Values from experiment

composition	unit cell (experimental)
Y0.85Ca0.15Sr2Cu2.31Pb0.69O6.8 (P4/mmm)	a = 3.818 Å, c = 11.829 Å